| Material | Band gap (eV) |
|---|---|
| CsPbPSe₄ | 2.08 |
| magnesium germanium diphosphide (MgGeP₂) | 2.0 |
| Na₆Pb₃(PS₄)₄ | 2.7 |
| GaAs0.6P0.4 | 1.91 |
| yttrium(III) phosphate (YPO₄) | 8.1 |
| CuGe₂P₃ | 0.9 |